Reported measurements

[experimental] Cd (291 K): thermal conductivity = 91 W/(m K)
[experimental] Tl (273 K): thermal conductivity = 47 W/(m K)